Experiment gives SiO2 (amorphous, film, approximate, visible range) a refractive index of 1.47.